[measured] CeAu2Ge2 (for Ce): ordered moment = 1.88 μB
[measured] CuO (monoclinic, for Cu): ordered moment = 0.6 μB
[measured] MnPt3 (Mn site, incompletely ordered alloy, for Mn): ordered moment = 3.72 μB
[measured] URh2Si2 (I4/mmm, ThCr2Si2 type, for U): ordered moment = 2 μB
[measured] ThMn2Si2 (I4/mmm, tetragonal, for Mn): ordered moment = 1.75 μB
[measured] CrSb (hexagonal, for Cr): ordered moment = 2.7 μB
[measured] ErAl (Pbcm, for Er, 4.2 K): ordered moment = 7 μB
[measured] Fe4N (Pm-3m, E2_1 cubic, 3c site, for Fe): ordered moment = 2.01 μB